composition & method & cohesive energy [kJ/mol] \\
\hline
U (heat of sublimation) & experiment & 488 \\
Gd (enthalpy of formation of monatomic gas) & experiment & 398 \\
Pt (atomisation enthalpy at 298 K from standard-state element, 298 K) & experiment & 566 \\
Au (enthalpy of atomisation at 298 K, not 0 K, 298 K) & experiment & 368 \\
W (atomisation enthalpy at 298 K, 298 K) & experiment & 850 \\
Y (enthalpy of atomization at 298 K, 298 K) & experiment & 421 \\
W (atomisation enthalpy) & experiment & 849 \\
P (atomisation enthalpy at 298 K, 298 K) & experiment & 317 \\
Se (enthalpy of atomization at room temperature, 298 K) & experiment & 227 \\
Tm (enthalpy of atomisation) & experiment & 232 \\
Nb (atomization enthalpy at 298 K, 298 K) & experiment & 772 \\
Os (enthalpy of atomisation at 298 K, 298 K) & experiment & 787 \\